Values from experiment

compound, source, refractive index
"LiTaO3 (wavelength within 546-633 nm, along c)", measured, 2.18
"Mg(NH4)2(SO4)2(H2O)6 (at 589 nm, greatest principal value, 298 K)", measured, 1.4786